Experimental results

## Al67Cu20Fe7Ru6 (icosahedral quasicrystal, 298 K)
Measured results
shear modulus: 57.9 GPa

## Fe (industrial pure iron)
Measured results
shear modulus: 81 GPa

## Nb (polycrystal, averaged literature data, extrapolated to 0 K with empirical linear temperature law, 0 K)
Measured results
shear modulus: 38.25 GPa

## U (polycrystal, rolled in α phase at 600 C, 298 K)
Measured results
shear modulus: 78.6 GPa